| compound | defect level below the conduction band [eV], measured |
|---|---|
| Ge (second level, for Fe) | 0.3 |
| Si (for Rh) | 0.59 |
| GaN (donor, tentatively C on Ga site, for C) | 0.4 |
| Si (acceptor, interstitial Fe, substitutional B, configuration 1, for Fe-B pair) | 0.27 |
| Si (for Sc) | 0.35 |
| Ge (-/2-, substitutional, for Au) | 0.2 |
| Ge (donor, for Li) | 0.01 |
| Si (degeneracy factor 2, for Cr) | 0.23 |
| CdS (donor, on S site, for Cl) | 0.03 |
| SiC (4H, Z1/2 centre, as-grown n-type, for C vacancy) | 0.56 |
| Si (acceptor, 1 MeV electron irradiated, for E center) | 0.4 |
| ZnO (P63mc, wurtzite, donor, interstitial Zn, first ionization, for Zn) | 0.05 |
| GaAs (electron trap E1, activation energy, n-type, near polished surface, for As interstitial) | 0.69 |
| Si (n-type epitaxial, ion-implanted, for O-vacancy complex) | 0.16 |
| Si (diamond, acceptor, approximate, electron-irradiated, for divacancy) | 0.4 |
| BaO (donor, tentative assignment to oxygen vacancy, for O vacancy) | 2 |
| Ge (donor, for Te, 300 K) | 0.3 |
| Si (acceptor, E40 level, usually assigned to interstitial Ti, for Ti) | 0.09 |
| Si (acceptor, irradiated bulk Si, for C interstitial) | 0.1 |
| Si (V-V(2-) charge state, for divacancy) | 0.23 |
| Ge (donor, ground state, for Sb) | 0.0098 |
| Si (double acceptor, substitutional, for Ni) | 0.07 |
| Si (acceptor, (0/-), average of four assessments, for FeB pair) | 0.26 |
| Si (donor, low impurity concentration, for P) | 0.045 |